composition, source, bond length [Å]
"In2Mo6Te6 (P63/m, powder, Tl2Mo6Se6 type, shortest of the cation-chalcogen distances, for In-Te)", measured, 3.48
"Sn (β, tetragonal, for Sn-Sn)", measured, 3.02
"Na2Mo2O7 (average, distorted octahedral Mo site, for Mo-O)", measured, 1.95
"Nd (P63/mmc, α-La type, mean of in-plane and out-of-plane neighbour distances, for Nd-Nd)", measured, 3.64